Q: What activation energy of diffusion has been measured for As2S3 (amorphous, approximate value, diffusion in the bulk of samples, for Ag)?
A: 1 eV.

Q: What activation energy of diffusion has been measured for SiC (P63mc, 6H, for Al, 2173 to 2573 K)?
A: 6.1 eV.

Task: give the experimental result for Fe2O3 (α, constant oxygen pressure, for Fe).
Answer: activation energy of diffusion 4.9 eV

Task: give the experimental result for LiNbO3 (congruent composition, ca. 48.6 mol% Li2O, for Ti, 1273 to 1373 K).
Answer: activation energy of diffusion 2.2 eV

Task: give the experimental result for PbO (yellow, for O, 773 to 923 K).
Answer: activation energy of diffusion 0.97 eV

Task: give the experimental result for Pd (for H).
Answer: activation energy of diffusion 0.24 eV

Task: give the experimental result for Si (intrinsic, isoconcentration experiment, for As).
Answer: activation energy of diffusion 4.2 eV

Q: What activation energy of diffusion has been measured for Si (float zone, Ne-ion irradiated to activate N, for N, 973 to 1073 K)?
A: 2.6 eV.

Task: give the experimental result for NbH0.07 (tracer diffusion, H/Nb = 7.0%, for H, 375 to 475 K).
Answer: activation energy of diffusion 0.11 eV

Task: give the experimental result for Mg (for Mg).
Answer: activation energy of diffusion 1.4 eV

Q: What activation energy of diffusion has been measured for NaCl (for Na, 873 to 993 K)?
A: 2 eV.

Q: What activation energy of diffusion has been measured for InP (bulk section of profile, for Au, 873 to 1093 K)?
A: 0.48 eV.